Reported measurements

formula, source, unit cell
"B (P-4n2, tetragonal)", experimental, "a = 8.73 Å, c = 5.03 Å"
Ce5Ni6In11 (Pr5Ni6In11 type), experimental, "a = 14.6 Å, b = 14.601 Å, c = 4.413 Å"
ThWB4 (ThMoB4 type), experimental, "a = 7.487 Å, b = 9.681 Å, c = 3.739 Å"
"MnP4 (triclinic 2-layer (2L), 298 K)", experimental, b = 5.104 Å
NdTe3 (NdTe3 type), experimental, a = 4.364 Å
"AgPbAsS3 (marrite, monoclinic)", experimental, b = 12.685 Å
"(Bi1.5Mg0.5)(Mg0.5Nb1.5)O7 (Fd-3m, cubic pyrochlore, nominal composition)", experimental, a = 10.561 Å
Fe2AlB2 (Mn2AlB2 type), experimental, c = 2.87 Å
YbRh2Si2, experimental, "a = 4.007 Å, c = 9.858 Å"
"Ti2N (ε, tetragonal)", experimental, "a = 4.94 Å, c = 3.03 Å"
TaS3 (orthorhombic), experimental, "a = 36.804 Å, b = 3.34 Å, c = 15.173 Å"
"Y3Fe2(AlO4)3 (Ia-3d, garnet)", experimental, a = 12.161 Å